Measured properties

## InSb (at 206.6 nm)
Measured results
extinction coefficient: 2.139

## Cu (film, at 600 nm)
Measured results
extinction coefficient: 3.1

## Pt (at 431 nm)
Measured results
extinction coefficient: 2.83

## Au (film, at 600 nm)
Measured results
extinction coefficient: 2.897

## Cu (film, at 2500 nm, indicative, varies with preparation)
Measured results
extinction coefficient: 16.163

## Cu (film, at 650 nm, evaporated)
Measured results
extinction coefficient: 3.57

## SiO2 (at 6300 nm, quartz, in the basal plane)
Measured results
extinction coefficient: 0.00323

## Ag (film, at 186 nm, evaporated)
Measured results
extinction coefficient: 1.16

## W (at 248 nm, 298 K)
Measured results
extinction coefficient: 2.85

## Au (film, at 3140 nm, electrolytically deposited)
Measured results
extinction coefficient: 18.9

## MoS2 (monolayer, at 410 nm)
Measured results
extinction coefficient: 2.37

## W (at 633 nm)
Measured results
extinction coefficient: 2.92